Laboratory data

formula, source, magnetic order
Mn2Bi2Te5 (P-3m1), lab-measured, antiferromagnetic
Co0.6Fe0.4 (film), lab-measured, ferromagnetic